Laboratory data

Researchers measured Cu0.98Al0.02 (interdiffusion, for Al, 973 to 1178 K) and found that its diffusion prefactor D0 is 0.023 cm²/s.
When Pb (for Ag, 386 to 573 K) is measured, the diffusion prefactor D0 is 0.075 cm²/s.